Values from experiment

Measurements on Cs2H2P2O7 (acidic O-H in hydrogen bond, for O-H) yield a bond length of 1.05 Å.

By experiment, one obtains for PtO (for Pt-O) a bond length of 2.02 Å.

By experiment, one obtains for Al13Cr4Si4 (α, for Al-Al) a bond length of 2.89 Å.

Measurements on VO2 (distorted rutile, shorter of two alternating V-V distances, for V-V, 298 K) yield a bond length of 2.62 Å.

By experiment, one obtains for Mg5(BO3)3F (Pna21, for Mg-F) a bond length of 1.98 Å.

Measurements on S (C2/c, S10, monoclinic, mean intramolecular bond length, for S-S, 163 K) yield a bond length of 2.056 Å.

Measurements on K2Ba3(P2O7)2 (Pmn21, shortest Ba-O distance at fully occupied Ba site, for Ba-O, 296 K) yield a bond length of 2.715 Å.

Measurements on (NH4)2MnF5 (equatorial, Jahn-Teller elongated octahedron, for Mn-F) yield a bond length of 1.85 Å.

Measurements on NaAlSi3O8 (high albite (feldspar), mean of 4 bonds, T2m site, for (Al0.25Si0.75)-O) yield a bond length of 1.642 Å.

Measurements on SiP2O7 (AI, six equal Si-O in SiO6 octahedron, Si site symmetry -3, for Si-O) yield a bond length of 1.73 Å.

Measurements on MgCO3 (R-3c, magnesite, natural crystal, for Mg-O) yield a bond length of 2.1018 Å.

By experiment, one obtains for K8Nb7P7O39 (P-1, shortest at P4 site, average structure of modulated phase, for P-O, 293 K) a bond length of 1.481 Å.